Reported measurements

When Kr (fcc, for Kr-Kr) is measured, the bond length is 3.99 Å.

When K2Pb2Ge2O7 (P-3, terminal Ge-O bond, for Ge-O) is measured, the bond length is 1.79 Å.

Researchers measured Yb (Fm-3m, α, fcc (A1), for Yb-Yb, 293 K) and found that its bond length is 3.878 Å.

Researchers measured NH4CrO3F (Pnma, orthorhombic, for Cr-O) and found that its bond length is 1.6 Å.

When BaMn2P2 (I4/mmm, ThCr2Si2 type, for Mn-P) is measured, the bond length is 2.45 Å.